Task: give the experimental result for GaAs (strain-free).
Answer: unit cell a = 5.65 Å

Q: What unit cell has been measured for GdBa2Cu3O6.52 (tetragonal)?
A: a = 3.88 Å, c = 11.81 Å.

Q: What unit cell has been measured for PbSm3C (Pm-3m, cubic antiperovskite)?
A: a = 4.99 Å.

Task: give the experimental result for TmCoSn (TiNiSi type).
Answer: unit cell a = 7.08 Å, b = 4.46 Å, c = 7.45 Å

Q: What unit cell has been measured for U4O9 (cubic subcell a0; true superlattice cell is 8 a0)?
A: a = 5.44 Å.

Task: give the experimental result for MgO (Fm-3m, rocksalt).
Answer: unit cell a = 4.24 Å

Q: What unit cell has been measured for Ca3NbGa3Si2O14 (P321, langasite type, colorless crystal)?
A: a = 8.09 Å, c = 4.98 Å.

Task: give the experimental result for Ba3TbRu2O9 (P63/mmc, 6H perovskite).
Answer: unit cell a = 5.84 Å, c = 14.42 Å

Q: What unit cell has been measured for Mg4Al2(OH)12CO3(H2O)3 (R-3m, hydrotalcite)?
A: a = 3.05 Å, c = 22.81 Å.

Task: give the experimental result for Ba5Ga2SiO4S6 (monoclinic).
Answer: unit cell a = 11.79 Å, b = 13.83 Å, c = 11.62 Å

Task: give the experimental result for LaGaO3 (orthorhombic).
Answer: unit cell a = 5.49 Å, b = 5.52 Å, c = 7.75 Å

Q: What unit cell has been measured for LiCo0.5Ti1.5O4 (spinel)?
A: a = 8.36 Å.